Experiments find that Ba (γ, to δ) has a transition pressure of 13 GPa.
Experiments find that GaAs (F-43m, zincblende, to orthorhombic GaAs-II, onset on loading, complete at 22.9 GPa) has a transition pressure of 17 GPa.
Experiment gives KCl (Fm-3m, NaCl structure) a transition pressure of 1.9 GPa.
Experiment gives Fe2O3 (R-3c, hematite, to Rh2O3-II type, Pbcn, with laser heating) a transition pressure of 40 GPa.
Experiments find that Bi (R-3m, α (α-As type, hR2), to β, β-Bi type (mC4)) has a transition pressure of 2.6 GPa.
Experiments find that SbBr3 (I, to phase II, 323 K) has a transition pressure of 0.26 GPa.
Experiments find that CsBr (Pm-3m, B2, to tetragonal) has a transition pressure of 53 GPa.
Experiment gives HgBr2 (II, to III, 323 K) a transition pressure of 2.2 GPa.